Values from experiment

compound	heat of fusion (lab-measured) [kcal/mol]
AgNO3	2.99
InP	15
TcO3F	5.377
VOCl3	2.29
Na2MoO4 (I)	3.6
InI	5.36
MgSO4	3.5
SbCl3	3.1
Al2O3	26
Bi	2.6
KF	6.75
Na2Ti2O5	26.2
TeF6	1.9
Te	4.28
F2 (solid)	0.12
BrF5 (solid)	1.36
Sb2Te3 (R-3m)	23.6
Ga2Cl4	5.1
NaClO3	5.29
Hg (solid)	0.55
SO2	1.76
LaSn3 (Pm-3m, AuCu3 type)	11.5
AgCl	3.16
Mg3Sb2 (β)	4